Values from experiment

Task: give the experimental result for Sc4C3 (I-43d, anti-Th3P4 type, for Sc-Sc).
Answer: bond length 3 Å

Task: give the experimental result for Al0.015V0.985O2 (P42/mnm, R (rutile), average over VO6 octahedron, for V-O).
Answer: bond length 1.9 Å